{"formula": "Hf0.88Ca0.12O1.88 (ceramic, 12 mol% CaO, in Ar, for O, 1073 to 2273 K)", "source": "measured", "activation energy of ionic conduction [kcal/mol]": 31}
{"formula": "KFe11O17 (β-alumina type, mixed conductor, ionic part, for K)", "source": "measured", "activation energy of ionic conduction [kcal/mol]": 6.1}
{"formula": "AgAl11O17 (β-alumina, for Ag)", "source": "measured", "activation energy of ionic conduction [kcal/mol]": 3.94}
{"formula": "Zr(NaPO4)2 (γ, interlayer spacing 10.7 A, for Na)", "source": "measured", "activation energy of ionic conduction [kcal/mol]": 14.7}
{"formula": "Zr0.85Ca0.15O1.85 (Fm-3m, ceramic, fluorite, for O, 823 to 1473 K)", "source": "measured", "activation energy of ionic conduction [kcal/mol]": 30}
{"formula": "SiO2 (amorphous, vitreous silica, fused silica with about 0.12 wt% hydroxyl, Li exchanged in, for Li, 543 to 623 K)", "source": "measured", "activation energy of ionic conduction [kcal/mol]": 35}
{"formula": "Zr0.84Ca0.16O1.84 (ceramic, sintered 24 h 1350 C + 15 min 1400 C, for O, 873 to 1523 K)", "source": "measured", "activation energy of ionic conduction [kcal/mol]": 30}
{"formula": "Zr0.854Nd0.292O2.146 (ceramic, in O2, for O, 973 to 1673 K)", "source": "measured", "activation energy of ionic conduction [kcal/mol]": 25}
{"formula": "Zr0.85Ca0.15O1.85 (for O, 1083 to 1698 K)", "source": "measured", "activation energy of ionic conduction [kcal/mol]": 30}